Reported measurements

- Nb0.6Pd0.4 (P42/mnm, sigma, about 40 at.% Pd, quenched from 1000 C): unit cell (measured) a = 9.89 Å, c = 5.11 Å
- PrHg (A2, possibly ordered as B2): unit cell (measured) a = 3.79 Å
- Cu3N (Pm-3m, film, anti-ReO3, nearly stoichiometric, 75.6% Cu): unit cell (measured) a = 3.83 Å
- Cu2FeSnS4 (tetragonal zincblende superstructure): unit cell (measured) a = 5.46 Å, c = 10.725 Å
- UO3 (α, hexagonal): unit cell (measured) a = 3.971 Å
- Al2Fe3(SiO4)3 (Ia-3d, almandite (garnet, S1_4)): unit cell (measured) a = 11.51 Å
- TaC0.984 (γ, 1267 K): unit cell (measured) a = 4.483 Å
- CaSO4(H2O)2 (gypsum): unit cell (measured) a = 6.284 Å, b = 15.208 Å, c = 5.678 Å
- Te(OH)6(K3P3O9)(H2O)2: unit cell (measured) a = 15.57 Å, b = 7.438 Å, c = 14.85 Å
- Hg3S2Cl2 (γ (kenhsuite), orthorhombic, metastable phase): unit cell (measured) a = 9.332 Å
- MnO (Fm-3m, NaCl type, chemical cell, below Neel temperature, 80 K): unit cell (measured) a = 4.43 Å
- Pb5Bi12Se23 (monoclinic): unit cell (measured) b = 4.199 Å
- K0.544Na0.285Ca0.171Al1.171Si2.829O8 (triclinic feldspar, K-exchanged natural plagioclase): unit cell (measured) a = 8.397 Å, b = 12.95 Å, c = 7.185 Å
- Mn3Li2ZnO8 (ordered spinel): unit cell (measured) a = 8.193 Å
- Gd3Sc2Ga3O12 (Ia-3d, garnet): unit cell (measured) a = 12.567 Å
- CdO (Fm-3m, rocksalt, 300 K): unit cell (measured) a = 4.689 Å
- La3Ga5SiO14 (P321, Ca-gallogermanate type, lattice repeat given as Cr-Cr distance on 1a sites, trace Cr-doped): unit cell (measured) a = 8.168 Å, c = 5.095 Å
- Nb0.236Ti0.661Zr0.103 (Im-3m, β (bcc)): unit cell (measured) a = 3.3 Å
- Ni2P2O7 (δ (IV)): unit cell (measured) a = 5.212 Å, b = 9.913 Å, c = 4.475 Å
- Pb4As2S6ICl (mutnovskite, orthorhombic): unit cell (measured) a = 11.543 Å
- DyFe0.75Mo0.25O3 (orthorhombic): unit cell (measured) a = 5.338 Å, b = 5.606 Å, c = 7.646 Å
- AcF3 (hexagonal, LaF3 type): unit cell (measured) a = 4.27 Å, c = 7.53 Å
- Lu2Fe17C3: unit cell (measured) a = 8.57 Å, c = 8.42 Å
- KF(H2O)2 (orthorhombic): unit cell (measured) a = 5.185 Å, b = 8.833 Å, c = 4.085 Å